Reported measurements

Ag (best fit of Debye curve to heat capacity over the range, calorimetric, 35 to 873 K) by measurement -> Debye temperature 215 K
HfN (Fm-3m, B1, computed per mole of metal atoms, not per mole of all atoms, calorimetric) by measurement -> Debye temperature 421 K
KMgF3 (Pm-3m, cubic perovskite, from room-temperature elastic constants, Hill average, elastic, 298 K) by measurement -> Debye temperature 557 K
Ti (P63/mmc, α, A3) by measurement -> Debye temperature 415 K
Si (approximate, rounded value) by measurement -> Debye temperature 630 K
Xe (solid, low-temperature limit, near 0 K, calorimetric) by measurement -> Debye temperature 64 K
Cs (value at absolute zero) by measurement -> Debye temperature 40 K
Sm0.1Co4Sb12 (skutterudite, nominal composition, measured void occupancy 2.6%, diffraction) by measurement -> Debye temperature 265 K